In the laboratory, AgBr (at 589 nm) shows a refractive index of 2.252. According to lab measurements, NaClO4 (at 589 nm, single value) has a refractive index of 1.46. According to lab measurements, AlF3 (film, at 400 nm) has a refractive index of 1.39. In the laboratory, CaCO3 (at 1042 nm, calcite, along c) shows a refractive index of 1.4799. According to lab measurements, (CaO)4(Al2O3)(H2O)19 (at 589 nm, α2, along c) has a refractive index of 1.485. In the laboratory, Ca4Al2Fe2O10 (at 589 nm, orthorhombic, greatest principal value) shows a refractive index of 2.04. In the laboratory, ZrF4 (at 589 nm, greatest principal value) shows a refractive index of 1.6. In the laboratory, VO2 (P42/mnm, film, at 1500 nm, rutile, metallic phase, CVD at 550 °C, 0.6 L/min O2, 338 K) shows a refractive index of 1.332. According to lab measurements, BaF2 (at 500 nm) has a refractive index of 1.47. In the laboratory, GaSb (F-43m, zincblende) shows a refractive index of 3.74. According to lab measurements, Y3Al5O12 (Ia-3d, at 1000 nm, garnet, doped with 1 at% Nd) has a refractive index of 1.82. In the laboratory, BaF2 (at 404.656 nm, 298 K) shows a refractive index of 1.4844.